Values from experiment

Measurements on TaB (film, deposited film, may depend on deposition, 293 K) yield a resistivity of 100 μΩ cm.
Measurements on Au (298.15 K) yield a resistivity of 2.1 μΩ cm.
By experiment, one obtains for UN (fcc) a resistivity of 176 μΩ cm.
By experiment, one obtains for Pt (electrical conductivity, interconnect wire) a resistivity of 11 μΩ cm.
By experiment, one obtains for NbC (cubic (A1)) a resistivity of 35 μΩ cm.
Measurements on Al (fcc, 293 K) yield a resistivity of 2.9 μΩ cm.
Measurements on Ni (99.94% pure, 293 K) yield a resistivity of 6.8 μΩ cm.
Measurements on GeP5 (R3m, rhombohedral, 298 K) yield a resistivity of 100 μΩ cm.